ZrRuP is a metal, with no band gap. YP's band gap is about 1.0 eV.